Experimental results

Measurements on CuSO4 (at 589 nm, middle principal value, 298 K) yield a refractive index of 1.733.
Measurements on BaAl2Si2O8 (at 589 nm, paracelsian, middle principal value) yield a refractive index of 1.5824.
By experiment, one obtains for Gd2(MoO4)3 (at 457.9 nm, least principal value) a refractive index of 1.8758.
By experiment, one obtains for CaCO3 (R-3c, at 450 nm, calcite, in the basal plane) a refractive index of 1.673.
Measurements on Pd2Si (at 399.9 nm, hexagonal, in the basal plane) yield a refractive index of 1.687.
Measurements on Mg2SiO4 (at 589 nm, forsterite, synthetic, cobalt-doped, greatest principal value) yield a refractive index of 1.67.
By experiment, one obtains for CaTiO3 (at 589 nm, perovskite, single value) a refractive index of 2.38.
Measurements on Mg7Si8O22(OH)2 (Pnma, at 589 nm, anthophyllite, greatest principal value) yield a refractive index of 1.613.
Measurements on LiNbO3 (along c) yield a refractive index of 2.15.
Measurements on SrVSi2O7 (Cmcm, at 589 nm, haradaite, least principal value) yield a refractive index of 1.71.
Measurements on Na2(UO2)2(PO4)2(H2O)8 (at 589 nm, sodium autunite, in the basal plane) yield a refractive index of 1.578.
By experiment, one obtains for PbSbO2Cl (at 671 nm, nadorite, least principal value) a refractive index of 2.3.
By experiment, one obtains for KAlSi2O6 (at 589 nm, leucite, typical of natural crystals) a refractive index of 1.51.
By experiment, one obtains for NaNO2 (at 6000 nm, greatest principal value) a refractive index of 1.4626.
Measurements on Ca(OCl)2 (at 589 nm, least principal value) yield a refractive index of 1.53.
Measurements on ZnSe (at 587.6 nm, CVD material) yield a refractive index of 2.59.